Experimental results

Experiments find that TlBr0.5I0.5 (cubic, 298 K) has an elastic constant C12 of 13.6 GPa.